formula & method & density [g/cm³] \\
\hline
PbTeCl2 (kolarite, calculated from cell) & experiment & 9.1 \\
V11Ge8 & experiment & 7 \\
Al23O27N5 (ceramic) & experiment & 3.7 \\
Pb2GaF2(SeO3)2Cl (monoclinic, calculated from X-ray cell) & experiment & 6.1 \\
Al2SiO5 (Pnnm, andalusite) & experiment & 3.2 \\
Mg3P2 (anti-Mn2O3 type, 298 K) & experiment & 2.1 \\
Th (Fm-3m, fcc, 293 K) & experiment & 12 \\
AgCl (Fm-3m, cerargyrite, approximate specific gravity of mineral) & experiment & 5.5 \\
HgCl2 (Pnma, orthorhombic) & experiment & 5.6 \\
SiO2 (quartz, amethyst, natural gemstone) & experiment & 2.6 \\
Ca5Pb9MnSi9O33 (ganomalite, measured specific gravity) & experiment & 5.7 \\
Fe3O4 & experiment & 5.2 \\